Laboratory data

AlP (F-43m, sphalerite) by measurement -> formation enthalpy -166.6 kJ/mol
Na2B4O7 (298 K) by measurement -> formation enthalpy -3291.1 kJ/mol
AuSn (Δ, 273 K) by measurement -> formation enthalpy -30.45 kJ/mol
Eu2O3 (C2/m, B-type, 298 K) by measurement -> formation enthalpy -1641.4 kJ/mol
TaC (298 K) by measurement -> formation enthalpy -143.6 kJ/mol
FeCO3 (siderite, 298 K) by measurement -> formation enthalpy -740.57 kJ/mol
Al2O3 (alumina, 298 K) by measurement -> formation enthalpy -1674 kJ/mol
LaI3 (298 K) by measurement -> formation enthalpy -668.9 kJ/mol
Mg2SiO4 (β, 298 K) by measurement -> formation enthalpy -2142 kJ/mol
Mg48Si34O85(OH)62 (antigorite, natural sample B, slight iron content, 298 K) by measurement -> formation enthalpy -70905 kJ/mol
Ag5Cd8 (298 K) by measurement -> formation enthalpy -76.1 kJ/mol
PbS (298 K) by measurement -> formation enthalpy -100.4 kJ/mol